Values from experiment

- AgCl (Fm-3m, NaCl type): electronic permittivity (measured) 4
- As2S3 (at about 2 um wavelength, along c): electronic permittivity (measured) 7
- Nd3Ga5O12 (Ia-3d, garnet): electronic permittivity (measured) 3.72
- CsI: electronic permittivity (measured) 3.04
- ZnS (F-43m, zincblende): electronic permittivity (measured) 5
- LiF: electronic permittivity (measured) 1.91
- GaSb (F-43m): electronic permittivity (measured) 15.2
- SiC (ordinary ray, in the basal plane, 298 K): electronic permittivity (measured) 6.7
- Na0.99Ca0.01Al1.01Si2.99O8 (albite, at optical frequencies, natural mineral): electronic permittivity (measured) 2.34
- Hg(CNO)2 (fulminate): electronic permittivity (measured) 2.4
- CsI (Pm-3m, CsCl structure, 290 K): electronic permittivity (measured) 3.02
- KI (298 K): electronic permittivity (measured) 2.68
- Pb0.63Sn0.37Te (Fm-3m, 2.3e+20 carriers per cm³, NaCl type, p-type, Drude fit, 300 K): electronic permittivity (measured) 32.3
- MoO3 (α, from fit of IR dielectric function, along [100]): electronic permittivity (measured) 5.78
- SnO2 (tetragonal, along c): electronic permittivity (measured) 4.2
- LiI (4 K): electronic permittivity (measured) 3.8
- AlSb (F-43m, zincblende): electronic permittivity (measured) 10.24
- KAlSi3O8 (orthoclase (adularia), at optical frequencies, along a): electronic permittivity (measured) 2.3
- AgF (Fm-3m, rock salt): electronic permittivity (measured) 2.9
- PbWO4 (in the basal plane, 293 K): electronic permittivity (measured) 4.3
- CdTe (polished on cloth, 293 K): electronic permittivity (measured) 7.3
- CaTiO3 (300 K): electronic permittivity (measured) 6
- KI (low temperature): electronic permittivity (measured) 2.68
- In0.53Ga0.47As: electronic permittivity (measured) 11.38
- TlCl (table mostly at 300 K): electronic permittivity (measured) 5.1
- Kr (solid, low-frequency optical dielectric constant of bulk solid): electronic permittivity (measured) 1.88
- InN (P63mc, film, wurtzite, extrapolated to zero photon energy, n-type, sample dependent, in the basal plane): electronic permittivity (measured) 7.84
- NaI: electronic permittivity (measured) 3.15
- LiCl (square of refractive index, labelled sodium D line): electronic permittivity (measured) 2.76
- PbS (Fm-3m, rocksalt, 300 K): electronic permittivity (measured) 16.8
- AgGaTe2 (I-42d, chalcopyrite, along c): electronic permittivity (measured) 11
- InAs (cubic): electronic permittivity (measured) 11.6